Laboratory data

- NdNiO3 (film): magnetic order (measured) antiferromagnetic